Values from experiment

EuP5O14 (type I) by measurement -> monoclinic angle β 90.45 °
LiNO2(H2O) (monoclinic) by measurement -> monoclinic angle β 105 °
Nb2O5 (N, 298 K) by measurement -> monoclinic angle β 120.8 °
GaTe by measurement -> monoclinic angle β 45.4 °
AmI2 (monoclinic EuI2 type) by measurement -> monoclinic angle β 98.46 °
Bi2O3 (α) by measurement -> monoclinic angle β 112.94 °
LiAlSi4O10 (petalite) by measurement -> monoclinic angle β 105.9 °
AlCo(NH4)(PO4)2 (monoclinic, first of two monoclinic forms) by measurement -> monoclinic angle β 103.89 °
Dy2Cu(SO4)2(OH)4 by measurement -> monoclinic angle β 98.527 °
RhF5 (RhF5 type) by measurement -> monoclinic angle β 100.4 °
FeTeO3(OH)(H2O) (sonoraite) by measurement -> monoclinic angle β 108.5 °
BCl3NH3 (173 K) by measurement -> monoclinic angle β 92.09 °
In2Si2O7 by measurement -> monoclinic angle β 102.94 °
CaB6O9(OH)2(H2O)3 (nobleite) by measurement -> monoclinic angle β 111.75 °
Ca0.92Na0.04Y0.02Ti0.66Al0.29Fe0.02Mg0.02SiO5 (titanite, natural, annealed at 1000 C, 298 K) by measurement -> monoclinic angle β 113.94 °
K2Pd(CN)4(H2O) (monoclinic) by measurement -> monoclinic angle β 107.5 °
Rb0.69Pb3.68Bi11.31Se21 (monoclinic) by measurement -> monoclinic angle β 112.52 °
AsSbS3 (getchellite) by measurement -> monoclinic angle β 116.36 °
Rb2Zn(H2O)6(SeO4)2 (monoclinic) by measurement -> monoclinic angle β 105.19 °
Li2In2GeS6 (monoclinic) by measurement -> monoclinic angle β 110.26 °
CsMoP2O7 by measurement -> monoclinic angle β 104.77 °
KLiMg2Si4O10F2 (taeniolite, synthetic) by measurement -> monoclinic angle β 100 °
RbGaBP2O8(OH) (monoclinic) by measurement -> monoclinic angle β 102.53 °
NiSO4(H2O) (dwornikite) by measurement -> monoclinic angle β 117.8 °